Mo₃Re is a metal ($E_g$ = 0 eV). VRe₃ is a metal ($E_g$ = 0 eV).